Laboratory data

By experiment, one obtains for Cs (Cs V, to Cs VI, hcp or dhcp; approximate) a transition pressure of 72 GPa.

Measurements on GaN (P63mc, wurtzite, to NaCl structure) yield a transition pressure of 52.2 GPa.

By experiment, one obtains for FeS (P-62c, troilite, to MnP-type structure (Pnma), 298 K) a transition pressure of 3.5 GPa.

Measurements on TiTe2 (1T, structural transition) yield a transition pressure of 8 GPa.

By experiment, one obtains for Fe2O3 (R-3c, corundum, to Rh2O3-II type, metallic non-magnetic; phases coexist 42-58 GPa, 298 K) a transition pressure of 50 GPa.

Measurements on YH3 (hcp, to fcc, approximate) yield a transition pressure of 12 GPa.

By experiment, one obtains for HgO (Pnma, to I4/mmm (tentative), on pressure increase, 298 K) a transition pressure of 12 GPa.

Measurements on TlS (I4/mcm, TlSe type, onset of instability of phase I, which persists metastably above) yield a transition pressure of 5 GPa.

Measurements on CuScO2 (film, delafossite, first transition, to unidentified high-pressure structure) yield a transition pressure of 13 GPa.

By experiment, one obtains for FeS (powder, MnP-related (phase IV), to monoclinic high-pressure phase, approximate, 300 K) a transition pressure of 7 GPa.

By experiment, one obtains for Mg2SiO4 (α (olivine), to β (modified spinel), 1673 K) a transition pressure of 14.3 GPa.

Measurements on Mo4O11 (η, to η' (P2_1) high-pressure phase, 295 K) yield a transition pressure of 3.5 GPa.